Experimental results

SbCl3 (Pbnm setting) by measurement -> unit cell a = 6.37 Å, b = 8.12 Å, c = 9.47 Å
La2CuO4 (I4/mmm, tetragonal, 1073 K) by measurement -> unit cell a = 3.83 Å, c = 13.31 Å
Be3Sc2Si6O18 (P6/mcc, bazzite, synthetic) by measurement -> unit cell a = 9.55 Å, c = 9.16 Å
GaN (film, hexagonal, 1000 nm film on 6H-SiC, tensile in-plane strain) by measurement -> unit cell c = 5.18 Å
TaN (hexagonal) by measurement -> unit cell a = 5.19 Å
CaNi(SiO3)2 (diopside type) by measurement -> unit cell a = 9.67 Å, b = 8.88 Å, c = 5.25 Å
Tl2Ba2Ca2Cu3O10 (Tl-2223, tetragonal) by measurement -> unit cell a = 3.85 Å
NdFe11Ti (I4/mmm, polycrystal, ThMn12 type, annealed at 1100 C, single-phase) by measurement -> unit cell a = 8.59 Å, c = 4.79 Å
PbTe (powder, smoothed fit to measured a(T), 300 K) by measurement -> unit cell a = 6.46 Å
SmNi4B (P6/mmm, 298 K) by measurement -> unit cell a = 5.03 Å
GdNi (FeB type) by measurement -> unit cell a = 5.43 Å, b = 4.35 Å, c = 6.93 Å
Mn2Nd(AsO4)(OH)4 (retzian-(Nd), natural, Nd partly replaced by Ce, La, Pr) by measurement -> unit cell a = 5.69 Å, b = 12.12 Å, c = 4.87 Å